Reported measurements

Task: give the experimental result for NaI (cubic, 298 K).
Answer: density 3.67 g/cm³

Q: What density has been measured for CaCO3(H2O)6 (293 K)?
A: 1.8 g/cm³.

Q: What density has been measured for Sr(Fe0.5Mo0.5)O3 (perovskite-type)?
A: 5.719 g/cm³.

Task: give the experimental result for K2SiF6 (Fm-3m, hieratite, calculated from measured cell).
Answer: density 2.668 g/cm³

Task: give the experimental result for Os (P63/mmc, hcp, 298 K).
Answer: density 22.59 g/cm³

Task: give the experimental result for SiO2 (low tridymite (monoclinic), 293 K).
Answer: density 2.27 g/cm³

Q: What density has been measured for SiO2 (silica sand)?
A: 2.62 g/cm³.

Q: What density has been measured for YAlO3 (laser host, lightly Yb-doped)?
A: 5.35 g/cm³.

Task: give the experimental result for S (α orthorhombic, 298 K).
Answer: density 2.07 g/cm³

Task: give the experimental result for KAl2(AlSi3O10)(OH)2 (muscovite).
Answer: density 2.82 g/cm³

Task: give the experimental result for K (288 K).
Answer: density 0.865 g/cm³

Q: What density has been measured for Rh3Al?
A: 10.089 g/cm³.